- MnFe2O4 (spinel): Curie temperature (lab-measured) 573 K
- Fe2B (crystallized from Fe80B20 glass): Curie temperature (lab-measured) 1016 K
- YFe10W2 (I4/mmm, ThMn12 type): Curie temperature (lab-measured) 500 K
- Fe92Si8 (crystalline phase): Curie temperature (lab-measured) 950 K
- NaFe3(HPO3)2(H2PO3)6: Curie temperature (lab-measured) 9.5 K
- Pd2MnGe (L21): Curie temperature (lab-measured) 170 K
- Zn0.1854Ni0.7292Cu0.1005Fe1.9899O4 (Fd-3m, spinel): Curie temperature (lab-measured) 730 K
- Co1.6Mn0.4P (approximate): Curie temperature (lab-measured) 200 K